Researchers measured K2AlC60 (fcc, nominal composition, KCl by-product present) and found that its superconducting temperature is 14.5 K.
When Zn (P63/mmc, A3) is measured, the superconducting temperature is 0.85 K.
Researchers measured B2Pt3Sr0.67 (B2BaPt3 type) and found that its superconducting temperature is 2.78 K.
When V3Ga is measured, the superconducting temperature is 15 K.
When Ti0.65Tc0.35 (Im-3m, polycrystal, bcc, as-cast) is measured, the superconducting temperature is 2.25 K.
Researchers measured Ti0.48Ta0.52 and found that its superconducting temperature is 7.86 K.
When Re is measured, the superconducting temperature is 1.697 K.
When YBa2(Cu0.933Fe0.067)3O7 (ceramic, oxygen content 7-y) is measured, the superconducting temperature is 39 K.
Researchers measured Ti (α, hcp) and found that its superconducting temperature is 0.39 K.
Researchers measured Tl2Ba2CuO5.9 (most oxygen-deficient sample, oxygen content approximate) and found that its superconducting temperature is 80 K.
Researchers measured Ti (hexagonal) and found that its superconducting temperature is 0.39 K.
Researchers measured YBa2Cu3O7 (film, zero resistance, onset 85 K, as-sputtered c-axis film, oxygen deficient (7-δ, δ unknown)) and found that its superconducting temperature is 66 K.
When TaNbHfZrTi (bcc, arc melted, nominal composition) is measured, the superconducting temperature is 7.12 K.
Researchers measured Nb3Pb (Pm-3n, A15) and found that its superconducting temperature is 5.6 K.
Researchers measured ZrN and found that its superconducting temperature is 9.45 K.
When Nb0.85Mo0.15 (Im-3m, bcc) is measured, the superconducting temperature is 5.3 K.